Reported measurements

Si (monoclinic, to hcp, on pressure increase, 298 K) by measurement -> transition pressure 41.8 GPa
AgI (between modifications II and III, 373 K) by measurement -> transition pressure 0.2746 GPa
Cr2Ge2Te6 (R-3, isostructural, layered to non-layered, approximate, 298 K) by measurement -> transition pressure 14 GPa
K (K-III, to oP8 structure, 298 K) by measurement -> transition pressure 54 GPa
Ti (P63/mmc, α (cph), to hexagonal ω, equilibrium coexistence pressure, approximate, 298 K) by measurement -> transition pressure 2 GPa
PbS (Fm-3m, NaCl type, to CsCl type) by measurement -> transition pressure 21.5 GPa
Si (Cmce, Cmca, to hcp, approximate) by measurement -> transition pressure 42 GPa
RbBr (Fm-3m, B1 (rock-salt), to B2 (CsCl type), 298 K) by measurement -> transition pressure 0.5 GPa
KCl (Fm-3m, NaCl type, to CsCl type) by measurement -> transition pressure 1.95 GPa
Ce (mC4-Ce, to tI2-In type, 298 K) by measurement -> transition pressure 12.2 GPa
C (film, tetralayer graphene, to h-diamane (sp3), exfoliated four-layer film, onset on compression, 298 K) by measurement -> transition pressure 27.1 GPa
CsBr (Pm-3m, CsCl type, to structure with coordination above 8) by measurement -> transition pressure 53 GPa
Bi2O3 (P21/c, α, to amorphous) by measurement -> transition pressure 20 GPa
Ba (host-guest structure like Sr-V, to hcp) by measurement -> transition pressure 48 GPa
Zn4Sb3 (decomposition to ZnSb + Zn) by measurement -> transition pressure 3 GPa
Si (Fd-3m, cubic diamond, to beta-tin Si-II, approximate, contact pressure under indenter) by measurement -> transition pressure 11 GPa